Experimental results

Measurements on GaAs (approximate, 300 K) yield an electron mobility of 8500 cm²/(V s). Measurements on SnO2 (film, 4e+19 carriers per cm³, undoped, spray-deposited, Hall) yield an electron mobility of 53 cm²/(V s). By experiment, one obtains for ZnSe (film, 1.5e+16 carriers per cm³, n-type, grown by CVD, 298 K) an electron mobility of 210 cm²/(V s). By experiment, one obtains for ZnO (film, 5.5e+20 carriers per cm³, Al-doped, 1.0 wt% Al2O3, sputtered in 0.3% H2/Ar) an electron mobility of 32 cm²/(V s). Measurements on SiC (P63mc, 4H) yield an electron mobility of 850 cm²/(V s). By experiment, one obtains for In2O3 (film, 5.2e+20 carriers per cm³, Mo-doped, sputtered film) an electron mobility of 20.2 cm²/(V s). Measurements on InSb (3e+13 carriers per cm³, I, high-purity, low dislocation density, 80 K) yield an electron mobility of 1200000 cm²/(V s). Measurements on CdS (highest value obtained, drift, 300 K) yield an electron mobility of 340 cm²/(V s). By experiment, one obtains for PbTe (film, 6e+15 carriers per cm³, n-type epilayer, 4.5 um thick, 20 K) an electron mobility of 465000 cm²/(V s). Measurements on BaTiO3 (La-doped) yield an electron mobility of 0.5 cm²/(V s). Measurements on C (film, diamond, homoepitaxial (111) film, P doping density 1e16 cm-3, Hall) yield an electron mobility of 600 cm²/(V s). By experiment, one obtains for InP (semi-insulating, annealed at 910 C, approximate value) an electron mobility of 4000 cm²/(V s).